Experimental results

[experimental] SrTl (Pm-3m, B2): unit cell = a = 4.02 Å
[experimental] Ag2Te (isometric high-temperature form, face-centered, above 149.5 C): unit cell = a = 6.572 Å
[experimental] Cu4Sn7S16 (polycrystal, rhombohedral, sealed-tube synthesis, spark plasma sintered at 700 C): unit cell = a = 7.367 Å, c = 35.99 Å
[experimental] Mn2B (I4/mcm, CuAl2 type (C16)): unit cell = a = 5.15 Å, c = 4.21 Å
[experimental] BaBi3Ti2NbO12 (Bi4Ti3O12-related layered perovskite, pseudo-tetragonal subcell): unit cell = a = 3.87 Å, c = 33.7 Å
[experimental] PuAl4 (UAl4 type): unit cell = c = 13.66 Å
[experimental] Ta3CrAl2C (Fd-3m, eta (filled Ti2Ni type)): unit cell = a = 11.6 Å
[experimental] Cu2Cl(OH)3 (botallackite): unit cell = a = 5.717 Å, b = 6.126 Å, c = 5.636 Å
[experimental] CoHg(SCN)4 (tetragonal): unit cell = a = 11.105 Å, c = 4.382 Å
[experimental] SiO2 (P3221, α-quartz): unit cell = a = 4.9 Å, c = 5.39 Å
[experimental] Cu3AsS4 (enargite): unit cell = a = 6.47 Å, b = 7.44 Å, c = 6.19 Å
[experimental] PbFe12O19 (M-type hexaferrite): unit cell = a = 5.877 Å, c = 23.02 Å
[experimental] ZnCo1.5Te0.5O4 (Fd-3m, spinel): unit cell = a = 8.548 Å
[experimental] BiSe (hP12): unit cell = c = 22.8 Å
[experimental] LiNb3O8 (P21/a setting): unit cell = a = 15.262 Å, b = 5.033 Å, c = 7.457 Å
[experimental] Pd2MnAl (B2, doubled B2 cell, 298 K): unit cell = a = 6.165 Å
[experimental] BaFe12O19 (P63/mmc, magnetoplumbite, along a, 298 K): unit cell = a = 5.889 Å
[experimental] Ho10Ni9In20 (Ho10Ni9In20 type): unit cell = a = 13.286 Å, c = 9.083 Å
[experimental] UBe13 (Fm-3c, powder, NaZn13 type, 100 K): unit cell = a = 10.25 Å
[experimental] NaCu(CN)2(H2O)2: unit cell = a = 3.598 Å, b = 19.655 Å, c = 8.515 Å
[experimental] Ni2Si (P63/m, hexagonal): unit cell = a = 3.805 Å, c = 4.89 Å
[experimental] Na4B10O17(H2O)5 (monoclinic, 298 K): unit cell = a = 11.323 Å, b = 6.562 Å, c = 12.244 Å
[experimental] LaTiO3 (powder, orthorhombic Pbnm, 298 K): unit cell = a = 5.633 Å, b = 5.614 Å, c = 7.94 Å
[experimental] Mg12Si4O19(OH)2 (phase B): unit cell = a = 10.588 Å, b = 14.097 Å, c = 10.073 Å